Laboratory data

When Sn (at normal temperature, along c) is measured, the resistivity is 13.1 μΩ cm.

When Ag (300 K) is measured, the resistivity is 1.68 μΩ cm.

When Al (ideal resistivity, 150 K) is measured, the resistivity is 1.01 μΩ cm.

Researchers measured Al (623 K) and found that its resistivity is 6.4 μΩ cm.

Researchers measured Al (Fm-3m, fcc, 99.996% purity, 293 K) and found that its resistivity is 2.6548 μΩ cm.

When Au0.028Pd0.972 (100 K) is measured, the resistivity is 4.58 μΩ cm.

Researchers measured Ag (high purity, 298 K) and found that its resistivity is 1.61 μΩ cm.

Researchers measured Na (printed as conductivity, 273 K) and found that its resistivity is 4.2 μΩ cm.

When C8K (stage 1, in the basal plane, 300 K) is measured, the resistivity is 10 μΩ cm.

Researchers measured VSi2 (film, lowest reported thin-film value, 295 K) and found that its resistivity is 50 μΩ cm.

Researchers measured W (drawn, 293 K) and found that its resistivity is 5.8 μΩ cm.

Researchers measured GdBa2Cu3O7 (film, normal state, c-axis oriented epitaxial film, 100 K) and found that its resistivity is 66 μΩ cm.

Researchers measured Mo (273 to 373 K) and found that its resistivity is 5.5 μΩ cm.

Researchers measured Cu (250 K) and found that its resistivity is 1.4 μΩ cm.

When Sb (film, electrodeposited) is measured, the resistivity is 32 μΩ cm.

When Au (273 K) is measured, the resistivity is 2.062 μΩ cm.

Researchers measured Y (295 K) and found that its resistivity is 58.8 μΩ cm.

Researchers measured Ti (α, 293 K) and found that its resistivity is 42.7 μΩ cm.

When Fe0.311Ni0.689 (100 K) is measured, the resistivity is 5.97 μΩ cm.

When Pt0.678Rh0.322 (20 wt% Rh, 1673 K) is measured, the resistivity is 51.6 μΩ cm.

Researchers measured Al86Mn7Fe7 (icosahedral, rapidly quenched, one sample only, 298 K) and found that its resistivity is 59 μΩ cm.

When Ag (conductivity, 298 K) is measured, the resistivity is 1.64 μΩ cm.

Researchers measured Cu0.708Zn0.292 (soft (annealed), 273 K) and found that its resistivity is 6.969 μΩ cm.

Researchers measured Ga (along c, 273 K) and found that its resistivity is 7.5 μΩ cm.

Researchers measured Zn (along c, 298 K) and found that its resistivity is 6.05 μΩ cm.

Researchers measured W (Im-3m, bcc, 298 K) and found that its resistivity is 5.6 μΩ cm.

Researchers measured Cd (298 K) and found that its resistivity is 6.94 μΩ cm.

When Be (hexagonal, in the basal plane, 298 K) is measured, the resistivity is 3.8 μΩ cm.

Researchers measured Nb3Sn (273 K) and found that its resistivity is 80 μΩ cm.

When Ti2AlC (ceramic) is measured, the resistivity is 22.7 μΩ cm.

When Ag0.99Pd0.01 (400 K) is measured, the resistivity is 2.66 μΩ cm.

When Cu0.756Au0.244 (50 wt% Cu, 293 K) is measured, the resistivity is 11.2 μΩ cm.